Values from experiment

ThO2 (isotropic average from single-crystal elastic constants, 298 K) | experimental | bulk modulus 207 GPa
ThN (298 K) | experimental | bulk modulus 175 GPa